Experimental results

U (Im-3m, γ, bcc, 1045 to 1373 K) by measurement -> volume thermal expansion coefficient 65.2 10⁻⁶/K
KNO3 (293 K) by measurement -> volume thermal expansion coefficient 191 10⁻⁶/K
P (white phosphorus) by measurement -> volume thermal expansion coefficient 370 10⁻⁶/K
Th (400 K) by measurement -> volume thermal expansion coefficient 35.6 10⁻⁶/K
Si (75 K) by measurement -> volume thermal expansion coefficient -1.5 10⁻⁶/K
SiO2 (C2/c, coesite, average over a temperature range) by measurement -> volume thermal expansion coefficient 8.4 10⁻⁶/K
Al2O3 (R-3c, corundum) by measurement -> volume thermal expansion coefficient 17 10⁻⁶/K
Mn (three times linear coefficient, 293 K) by measurement -> volume thermal expansion coefficient 69.9 10⁻⁶/K
KAl2AlSi3O10(OH)2 (muscovite) by measurement -> volume thermal expansion coefficient 25 10⁻⁶/K
Ga (Cmce, alpha, 273 to 293 K) by measurement -> volume thermal expansion coefficient 59.5 10⁻⁶/K
RbCl (mean over range, 89 to 194 K) by measurement -> volume thermal expansion coefficient 92 10⁻⁶/K
Cu (300 K) by measurement -> volume thermal expansion coefficient 49.21 10⁻⁶/K
Ca3Al2(SiO4)3 (Ia-3d, grossular garnet, 300 K) by measurement -> volume thermal expansion coefficient 19.2 10⁻⁶/K
MgAl2O4 (spinel, 293 to 873 K) by measurement -> volume thermal expansion coefficient 24.9 10⁻⁶/K
Mg2SiO4 (forsterite, 673 K) by measurement -> volume thermal expansion coefficient 38 10⁻⁶/K
FeO (crystalline, 298 K) by measurement -> volume thermal expansion coefficient 35 10⁻⁶/K
K2SO4 (293 K) by measurement -> volume thermal expansion coefficient 107.54 10⁻⁶/K
Al2SiO5 (andalusite, natural sample, 298 to 1273 K) by measurement -> volume thermal expansion coefficient 24.8 10⁻⁶/K
SrZrO3 (perovskite, 973 to 1123 K) by measurement -> volume thermal expansion coefficient 32.4 10⁻⁶/K
SiO2 (β-quartz, 1473 to 1673 K) by measurement -> volume thermal expansion coefficient -4.4 10⁻⁶/K
RbF (fcc, 298 K) by measurement -> volume thermal expansion coefficient 102 10⁻⁶/K
MgF2 (P42/mnm, sellaite, 293 to 423 K) by measurement -> volume thermal expansion coefficient 32 10⁻⁶/K
Rb (solid at the melting point) by measurement -> volume thermal expansion coefficient 270 10⁻⁶/K
Al (298 K) by measurement -> volume thermal expansion coefficient 71.8 10⁻⁶/K
Na0.99Ca0.01Al1.01Si2.99O8 (plagioclase, 673 K) by measurement -> volume thermal expansion coefficient 27 10⁻⁶/K
NaCl (mean over a range from 273 K) by measurement -> volume thermal expansion coefficient 110 10⁻⁶/K
H2O (P63/mmc, ice Ih, 153.15 K) by measurement -> volume thermal expansion coefficient 77 10⁻⁶/K
H2SO4 (82 to 194 K) by measurement -> volume thermal expansion coefficient 220 10⁻⁶/K
C (Fd-3m, diamond, from equation of state, 298 K) by measurement -> volume thermal expansion coefficient 2.672 10⁻⁶/K
Ca3Al2Si3O12 (grossular, mean above 298 K, relative to 298 K volume) by measurement -> volume thermal expansion coefficient 26.6 10⁻⁶/K
RbCdF3 (Pm-3m, perovskite (cubic), 298 K) by measurement -> volume thermal expansion coefficient 40.4 10⁻⁶/K
Er2W2.5Mo0.5O12 (orthorhombic, 473 to 1073 K) by measurement -> volume thermal expansion coefficient -16.2 10⁻⁶/K